{"formula": "LiYF4 (shorter of two Y-F distances, for Y-F)", "source": "lab-measured", "bond length [Å]": 2.22}
{"formula": "Bi (trigonal, for Bi-Bi)", "source": "lab-measured", "bond length [Å]": 3.07}
{"formula": "Nb3Cl5O2 (Pnnm, Nb2-Cl5, for Nb-Cl, 295 K)", "source": "lab-measured", "bond length [Å]": 2.453}
{"formula": "U2N2As (P-3m1, Ce2O2S type, for U-N, 300 K)", "source": "lab-measured", "bond length [Å]": 2.29}
{"formula": "TaN (P6/mmm, epsilon, for Ta-N)", "source": "lab-measured", "bond length [Å]": 2.08}
{"formula": "NiSe2 (Pa-3, powder, pyrite, for Se-Se)", "source": "lab-measured", "bond length [Å]": 2.4}
{"formula": "Pb2UO2(TeO3)3 (P21/c, uranyl, for U-O)", "source": "lab-measured", "bond length [Å]": 1.78}
{"formula": "ReO2 (for Re-O)", "source": "lab-measured", "bond length [Å]": 1.99}
{"formula": "NiAs (P63/mmc, NiAs type, for Ni-Ni)", "source": "lab-measured", "bond length [Å]": 2.52}
{"formula": "Mn (β, A13, for Mn-Mn, 298 K)", "source": "lab-measured", "bond length [Å]": 2.37}
{"formula": "UO2 (Fm-3m, fluorite, for U-O)", "source": "lab-measured", "bond length [Å]": 2.36}
{"formula": "H(H2O)2Tc8Br13 (P21/c, terminal Br, for Tc-Br)", "source": "lab-measured", "bond length [Å]": 2.53}